Values from experiment

| compound | melting point [°C], experimental |
|---|---|
| CdBr2 (CdCl2 type) | 568 |
| Se (P3121, hexagonal) | 217 |
| Cd3Ag (incongruent) | 592 |
| Be2C | 2200 |
| CaMgSi2O6 (pyroxene, incongruent) | 1390 |
| CuGaSe2 (incongruent) | 1040 |
| Ca(NO3)2(H2O)4 (semi-congruent) | 47 |
| Ba3(AsO4)2 | 1600 |
| Rb4Sn5P4Se20 (trigonal) | 517 |
| Zn (commercial purity) | 419 |
| Cu6Sn5 (incongruent) | 410 |
| P4S7 | 310 |